NH4NO3 (Pm-3m, G0_8 cubic, above 125.2 C) | measured | unit cell a = 4.41 Å
(Cs5KCl)2Cs5(Ga15Ge9Se48) | measured | unit cell a = 14.331 Å, c = 27.797 Å
TaFeTe4 (β, after heating to 450 °C, coexisting with α phase) | measured | unit cell a = 3.695 Å
Li4Ti5O12 (Fd-3m, film, spinel, PLD film annealed at 800 °C) | measured | unit cell a = 8.375 Å